Laboratory data

Experiments find that MoCl2 (298.15 K) has a heat capacity of 74 J/(mol K).
Experiments find that Ce (Fm-3m, fcc, 293 K) has a heat capacity of 26 J/(mol K).
Experiment gives Rh (mean over the temperature range, 283 to 370 K) a heat capacity of 25 J/(mol K).
Experiment gives MnSO4 (298 K) a heat capacity of 101 J/(mol K).
Experiment gives CaSiO3 (P1, β, wollastonite-1A, 298.15 K) a heat capacity of 85 J/(mol K).
Experiment gives W (average specific heat) a heat capacity of 24 J/(mol K).
Experiments find that CaCO3 (Pnma, aragonite, 298.15 K) has a heat capacity of 81 J/(mol K).
Experiments find that LiF (Fm-3m) has a heat capacity of 41 J/(mol K).
Experiments find that C (Fd-3m, diamond, 298 K) has a heat capacity of 6.1 J/(mol K).
Experiment gives Fe2SiO4 (olivine, 298 K) a heat capacity of 133 J/(mol K).
Experiments find that Bi (rhombohedral) has a heat capacity of 26 J/(mol K).
Experiment gives CaFeSi2O6 (hedenbergite, 298.15 K) a heat capacity of 175 J/(mol K).
Experiments find that Pt (mean over the range, 273 to 373 K) has a heat capacity of 25 J/(mol K).
Experiments find that Sn (290 to 373 K) has a heat capacity of 28 J/(mol K).
Experiment gives FeAs (westerveldite, 298.15 K) a heat capacity of 50 J/(mol K).
Experiments find that B (298 K) has a heat capacity of 10 J/(mol K).
Experiments find that Pb (298 K) has a heat capacity of 27 J/(mol K).
Experiments find that Ge (293 K) has a heat capacity of 24 J/(mol K).
Experiment gives W0.75Re0.25 (annealed, 296 K) a heat capacity of 26 J/(mol K).
Experiments find that Eu (293 K) has a heat capacity of 27 J/(mol K).
Experiments find that FeO (wustite, 298 K) has a heat capacity of 48 J/(mol K).
Experiments find that BaS (298 K) has a heat capacity of 49 J/(mol K).
Experiment gives Th (Fm-3m, fcc (α-Th), 293 K) a heat capacity of 27 J/(mol K).
Experiments find that Cr2Se3 (γ, 298.15 K) has a heat capacity of 123 J/(mol K).
Experiments find that Se (mean over range, 273 to 373 K) has a heat capacity of 27 J/(mol K).
Experiments find that LiNbO3 (300 K) has a heat capacity of 94 J/(mol K).
Experiment gives Pb (commercial purity, chemical lead, 298 K) a heat capacity of 27 J/(mol K).
Experiment gives KClO3 (323 K) a heat capacity of 100 J/(mol K).
Experiment gives InAs (F-43m) a heat capacity of 48 J/(mol K).
Experiments find that W (average value for solid) has a heat capacity of 24 J/(mol K).
Experiments find that SrCO3 (mean over range, 281 to 371 K) has a heat capacity of 91 J/(mol K).
Experiment gives UO2 (ceramic, 293 K) a heat capacity of 63 J/(mol K).